Sr2FeMoO6 (polycrystal, tetragonal double perovskite, Fe on ordered site, annealed 1300 C, for Fe, 10 K) by measurement -> hyperfine field 477 kOe
FeS (P63/mmc, powder, NiAs type, magnetic component, ball-milled 5 h, for Fe) by measurement -> hyperfine field 277 kOe